- Hg0.9Cd0.1Te (9e+18 carriers per cm³, p-type, heavy holes): hole mass (experimental) 0.5 m_e
- Ge (approximate, warped band, light holes): hole mass (experimental) 0.043 m_e
- PbSe (band curvature mass, transverse): hole mass (experimental) 0.047 m_e
- GaSb (light holes): hole mass (experimental) 0.04 m_e
- GeTe (2e+20 carriers per cm³, density-of-states): hole mass (experimental) 0.3 m_e
- GaP (p-type, cyclotron mass, B along [111], light holes, 77 K): hole mass (experimental) 0.16 m_e
- GaSe (near valence band edge, from WKB analysis of decay constant in the gap, along c, 77 K): hole mass (experimental) 0.07 m_e
- PbSe (Fm-3m, NaCl type, transverse, 4.2 K): hole mass (experimental) 0.034 m_e
- PbS (from low-temperature measurements, transverse): hole mass (experimental) 0.075 m_e
- GaAs (approximate): hole mass (experimental) 0.5 m_e
- Ge (Fd-3m, diamond, average over warped band, light holes): hole mass (experimental) 0.043 m_e
- Ge (split-off band, band curvature mass, 298 K): hole mass (experimental) 0.08 m_e
- InSb (heavy hole, along [100], 20 K): hole mass (experimental) 0.32 m_e
- AgBr (L-point valence band maximum, longitudinal): hole mass (experimental) 1.25 m_e
- Si (density-of-states, 300 K): hole mass (experimental) 1.15 m_e
- PbSe (band edge, L valley, T <= 8 K, longitudinal): hole mass (experimental) 0.068 m_e
- GaAs (averaged effective mass): hole mass (experimental) 0.5 m_e
- Ge (density-of-states (averaged over bands)): hole mass (experimental) 0.37 m_e
- InAs (average over warped surface, light holes): hole mass (experimental) 0.026 m_e
- GaAs (heavy holes): hole mass (experimental) 0.49 m_e
- GaAs (split-off, averaged curvature mass, 300 K): hole mass (experimental) 0.155 m_e
- CuInSe2 (I-42d, chalcopyrite, split-off, assuming isotropic parabolic bands): hole mass (experimental) 0.085 m_e
- Bi2Te3 (R-3m, cyclotron mass, B parallel to c, in the basal plane): hole mass (experimental) 0.09 m_e
- GaN (P63mc, wurtzite, light holes, 300 K): hole mass (experimental) 0.3 m_e